Measured properties

Researchers measured LiNbO3 (at 1064 nm, d33, Li/Nb = 0.852, relative to quartz d11) and found that its second-harmonic coefficient is -27.5 pm/V. Researchers measured LiNbO3 (at 1064 nm, d31, congruent melt, Li/Nb = 0.946) and found that its second-harmonic coefficient is -4.76 pm/V. When LiB3O5 (at 1064 nm, d322) is measured, the second-harmonic coefficient is 0.67 pm/V. Researchers measured KTiOAsO4 (at 1064 nm, orthorhombic, d31) and found that its second-harmonic coefficient is 2.8 pm/V. Researchers measured Li(N2H5)BeF4 (at 1064 nm, d33) and found that its second-harmonic coefficient is 0.32 pm/V. When Zn5AgInS7 (at 1064 nm, hexagonal, d33, magnitude, sign undetermined) is measured, the second-harmonic coefficient is 20.95 pm/V. Researchers measured BaTiO3 (at 1060 nm, crystal class 4mm, d33) and found that its second-harmonic coefficient is -7.1 pm/V. When InSe (at 694 nm, d16, relative to GaAs d14) is measured, the second-harmonic coefficient is 281 pm/V.